Reported measurements

Measurements on Rb2Se (powder, from fit to data at 310-800 K, 298.15 K) yield a heat capacity of 75 J/(mol K).

By experiment, one obtains for Co (III) a heat capacity of 25 J/(mol K).

Measurements on BaCO3 (Pnma, witherite, 298.15 K) yield a heat capacity of 85 J/(mol K).

By experiment, one obtains for Cu3AsS4 (enargite, 298.15 K) a heat capacity of 190 J/(mol K).

By experiment, one obtains for BeO (298 K) a heat capacity of 25 J/(mol K).

By experiment, one obtains for Al (polycrystal, 1199 high-purity grade, O temper, 273 to 373 K) a heat capacity of 24 J/(mol K).

Measurements on C (graphite, 298 K) yield a heat capacity of 8.5 J/(mol K).

By experiment, one obtains for Au (298 K) a heat capacity of 27 J/(mol K).

By experiment, one obtains for CaC2 (corrected for impurities, 295 K) a heat capacity of 62 J/(mol K).

By experiment, one obtains for HgO (Pnma, montroydite, 298.15 K) a heat capacity of 44 J/(mol K).

By experiment, one obtains for ZnSO4(H2O)6 (298 K) a heat capacity of 357 J/(mol K).

Measurements on GaN (298 K) yield a heat capacity of 35 J/(mol K).

By experiment, one obtains for Bi2O3 a heat capacity of 118 J/(mol K).

Measurements on C (graphite, mean over 0-100 C, 273 to 373 K) yield a heat capacity of 10 J/(mol K).

Measurements on Zn (approximate value, 294 K) yield a heat capacity of 25 J/(mol K).

Measurements on Mg2SiO4 (forsterite, 298 K) yield a heat capacity of 119 J/(mol K).

Measurements on ThO2 (300 K) yield a heat capacity of 62 J/(mol K).

Measurements on Ta yield a heat capacity of 25 J/(mol K).

By experiment, one obtains for Y3Al5O12 (Ia-3d, garnet, 298 K) a heat capacity of 348 J/(mol K).

Measurements on SrNb2O6 (298.15 K) yield a heat capacity of 170 J/(mol K).

By experiment, one obtains for AlF3 (α, 298 K) a heat capacity of 75 J/(mol K).

By experiment, one obtains for Fe (ingot iron, 99.9+% purity, 273 to 373 K) a heat capacity of 25 J/(mol K).

By experiment, one obtains for Na2SO4(H2O)10 a heat capacity of 567 J/(mol K).

Measurements on Gd (hexagonal, 298 K) yield a heat capacity of 36 J/(mol K).

By experiment, one obtains for FeS (298 K) a heat capacity of 51 J/(mol K).

Measurements on Zn (293 to 373 K) yield a heat capacity of 27 J/(mol K).

By experiment, one obtains for Ca12Al14O33 (296.75 K) a heat capacity of 1080 J/(mol K).

Measurements on CdCl2 (hexagonal) yield a heat capacity of 75 J/(mol K).

Measurements on Na2SO3 (P-3, 298 K) yield a heat capacity of 120 J/(mol K).

By experiment, one obtains for Al2O3 (sapphire, 300 K) a heat capacity of 80 J/(mol K).

By experiment, one obtains for P (solid P4) a heat capacity of 24 J/(mol K).

Measurements on Se (crystalline, 300 K) yield a heat capacity of 25 J/(mol K).